Measured properties

[lab-measured] GaAs (self-diffusion, intrinsic, for Ga): activation energy of diffusion = 3.71 eV
[lab-measured] As2Se3 (amorphous, for Au, 403 to 445 K): activation energy of diffusion = 1.74 eV
[lab-measured] Fe (Im-3m, alpha (bcc), for C): activation energy of diffusion = 0.82914 eV
[lab-measured] Cu (Fm-3m, fcc, for Cu): activation energy of diffusion = 2.08 eV
[lab-measured] LiTaO3 (Y-cut, for Zn): activation energy of diffusion = 1.69 eV
[lab-measured] AgI (interdiffusion, about 5 mol% concentration difference, for Cu, 451 to 701 K): activation energy of diffusion = 0.09738 eV
[lab-measured] Th (β, for N, 1713 to 1988 K): activation energy of diffusion = 0.73719 eV
[lab-measured] CdTe (in vacuum, for In, 723 to 1273 K): activation energy of diffusion = 1.62 eV
[lab-measured] Si (approximate value, for B): activation energy of diffusion = 3.7 eV
[lab-measured] Si (intrinsic doping conditions, for In): activation energy of diffusion = 3.5 eV
[lab-measured] ZnO (for Zn): activation energy of diffusion = 3.2 eV
[lab-measured] Si (mobile interstitial carbon only, not substitutional carbon, for C): activation energy of diffusion = 0.88 eV
[lab-measured] Cu (annealed, for Sn): activation energy of diffusion = 1.7346 eV
[lab-measured] La2CuO4 (orthorhombic, for O, in the basal plane, 873 to 1173 K): activation energy of diffusion = 0.76 eV
[lab-measured] PbS (for Cu, 423 to 723 K): activation energy of diffusion = 0.36 eV
[lab-measured] NaCl (extrinsic range, for Na, 623 to 773 K): activation energy of diffusion = 0.77 eV
[lab-measured] Al (for Al): activation energy of diffusion = 1.4 eV
[lab-measured] TiO2 (P42/mnm, rutile, for Pb, 973 to 1373 K): activation energy of diffusion = 2.5911 eV
[lab-measured] Ni (fcc, dilute limit, lowest of three temperature ranges, for H): activation energy of diffusion = 0.4 eV
[lab-measured] PbS (Pb excess 1e18 cm-3, for Pb, 773 to 1073 K): activation energy of diffusion = 1.4 eV
[lab-measured] Zn (P63/mmc, hcp, for Zn, along c, 513 to 691 K): activation energy of diffusion = 0.95 eV
[lab-measured] Ta (average of experimental values, interstitial solute, for O): activation energy of diffusion = 1.12 eV
[lab-measured] TiCuH1.3 (amorphous, metallic glass, lowest of four activation energies, low-temperature end of 110-420 K, for H): activation energy of diffusion = 0.05 eV
[lab-measured] GaSb (component II, for Fe, 773 to 923 K): activation energy of diffusion = 2.3 eV
[lab-measured] Ti (Im-3m, β, below about 1200 C, for Ti): activation energy of diffusion = 1.2923 eV
[lab-measured] Cd (for Cd, along c): activation energy of diffusion = 0.78 eV
[lab-measured] Bi2Se3 (for Sn): activation energy of diffusion = 0.41 eV
[lab-measured] LiNbO3 (for Cu): activation energy of diffusion = 1.8 eV
[lab-measured] Ni0.486Al0.514 (β, for In, 1273 to 1673 K): activation energy of diffusion = 2.454 eV
[lab-measured] Ta (α, for D, 293 to 423 K): activation energy of diffusion = 0.163 eV
[lab-measured] KBr (ion bombarded, for Ar, 293 to 573 K): activation energy of diffusion = 1.5 eV
[lab-measured] Fe (Fm-3m, fcc, for Fe): activation energy of diffusion = 2.89 eV